Measured properties

## TiCl4
Measured results
melting point: -24 °C

## H3PO4(H2O)0.5
Measured results
melting point: 29 °C

## AlAs (F-43m, sphalerite)
Measured results
melting point: 1700 °C

## SnTe2I4 (congruent; compound inferred from DTA only)
Measured results
melting point: 556 °C

## SiH2Cl2
Measured results
melting point: -122 °C

## SiBrCl3
Measured results
melting point: -62 °C

## Mo
Measured results
melting point: 2630 °C

## H2 (solid)
Measured results
melting point: -259 °C

## PbO (Pbcm, massicot)
Measured results
melting point: 897 °C

## CoSi (congruent)
Measured results
melting point: 1460 °C

## Nd2Se3 (I-43d, Th3P4 type)
Measured results
melting point: 1650 °C

## CsBi4Te6
Measured results
melting point: 545 °C

## Nd2Mg3(NO3)12(H2O)24
Measured results
melting point: 109 °C

## HfC (approximate)
Measured results
melting point: 3800 °C

## Al2O3
Measured results
melting point: 2080 °C

## H2O (ice I, at 1 atm, in contact with air-saturated water)
Measured results
melting point: 0 °C

## YAlO3 (Nd-doped laser crystal)
Measured results
melting point: 1870 °C

## SiO2 (cristobalite)
Measured results
melting point: 1720 °C

## Sn2Sb2Se5 (orthorhombic, incongruent)
Measured results
melting point: 598 °C

## CaSiO3 (pseudowollastonite)
Measured results
melting point: 1540 °C

## Cu2O (at oxygen fugacity about 8e-4)
Measured results
melting point: 1240 °C

## Cd2SiO4 (orthosilicate)
Measured results
melting point: 1250 °C

## Dy2O3
Measured results
melting point: 2380 °C

## TaN
Measured results
melting point: 3340 °C

## Al6Si2O13 (mullite, congruent, alternative to incongruent melting)
Measured results
melting point: 1850 °C

## CaMoO4
Measured results
melting point: 1520 °C

## Cu3As (domeykite, hexagonal)
Measured results
melting point: 830 °C

## ZnCl2
Measured results
melting point: 315 °C

## Li2B4O7
Measured results
melting point: 918 °C

## EuCl3
Measured results
melting point: 623 °C

## NaBr
Measured results
melting point: 745 °C

## CaO
Measured results
melting point: 2850 °C